Experimental results

Ge (for As, 1073 K) | measured | solid solubility 2e+20 per cm³
Si (approximate value, for B, 1373 K) | measured | solid solubility 3e+20 per cm³
InAs (for Zn, 1073 K) | measured | solid solubility 1.6e+20 per cm³
SiC ((000-1) face, for B, 2073 K) | measured | solid solubility 4e+19 per cm³